Laboratory data

[experimental] TiO2 (P42/mnm, rutile, photoconductivity): temperature slope of the gap = -0.89 meV/K
[experimental] SbSI (paraelectric, direct gap, above the Curie temperature, thermoabsorption): temperature slope of the gap = -0.883 meV/K
[experimental] CdS (P63mc, wurtzite, 77 to 300 K): temperature slope of the gap = -0.42 meV/K
[experimental] BiI3: temperature slope of the gap = -0.35 meV/K
[experimental] Si (linear fit to gap versus temperature): temperature slope of the gap = -0.273 meV/K
[experimental] BiSI (Pnma, SbSI type): temperature slope of the gap = -0.7 meV/K
[experimental] Cd4Sb3 (β, monoclinic): temperature slope of the gap = -0.54 meV/K
[experimental] Si (Fd-3m, diamond cubic, 300 K): temperature slope of the gap = -0.28 meV/K
[experimental] GaAs (F-43m, zincblende, 300 K): temperature slope of the gap = -0.395 meV/K
[experimental] CdTe (F-43m, zincblende): temperature slope of the gap = -0.23 meV/K
[experimental] Si (undoped, 300 K): temperature slope of the gap = -0.27 meV/K
[experimental] GaSb: temperature slope of the gap = -0.41 meV/K